Experimental results

As measured, SrBr2(H2O)6 (P-3) is found to have a density of 2.358 g/cm³. As measured, Be (grade I-70A) is found to have a density of 1.85 g/cm³. Fe2O3 (hematite, from specific gravity) was studied experimentally, and its density equals 5.26 g/cm³. As measured, TiB2 is found to have a density of 4.52 g/cm³. As measured, Al(NO3)3(H2O)9 (298 K) is found to have a density of 1.7 g/cm³. SiO2 (P222, tridymite (low, orthorhombic)) was studied experimentally, and its density equals 2.32 g/cm³. As measured, Tl (α, hexagonal, 293 K) is found to have a density of 11.85 g/cm³. As measured, Ni18Bi3AsS16 (arsenohauchecornite, tetragonal, directly measured, natural mineral) is found to have a density of 6.35 g/cm³. As measured, Mg (specific gravity, water at 0 C = 1) is found to have a density of 1.75 g/cm³. As measured, Al38.7O60.6Ti0.7 (amorphous, film, as-deposited by electron-beam evaporation) is found to have a density of 2.9 g/cm³. H2O (Fd-3m, ice Ic, 110 K) was studied experimentally, and its density equals 0.93 g/cm³. As measured, TiSeTe (P-3m1, CdI2 type) is found to have a density of 5.79 g/cm³. As measured, AgBr (Fm-3m, rock-salt) is found to have a density of 6.473 g/cm³. As measured, FeS2 (pyrite, 298 K) is found to have a density of 5.016 g/cm³. As measured, VN0.87 (Fm-3m, powder, rock salt (B1), γ) is found to have a density of 6.089 g/cm³. Yb (high-temperature form) was studied experimentally, and its density equals 6.54 g/cm³. TaFeTe4 (Pmn21, β, crystal partly transformed by heating to 450 °C, poor refinement, 295 K) was studied experimentally, and its density equals 8.35 g/cm³. PtB was studied experimentally, and its density equals 17.253 g/cm³. As measured, NaAlSi2O6(H2O) (I41/acd, analcime, tetragonal, calculated from X-ray cell) is found to have a density of 2.27 g/cm³. CsI was studied experimentally, and its density equals 4.526 g/cm³. Rb4CaV10O28(H2O)11 was studied experimentally, and its density equals 2.47 g/cm³. As measured, Mg3Sb2 (hexagonal) is found to have a density of 4 g/cm³. Bi4Si3O12 (I-43d, eulytite) was studied experimentally, and its density equals 6.6 g/cm³. As measured, Al (pure, 298 K) is found to have a density of 2.69 g/cm³.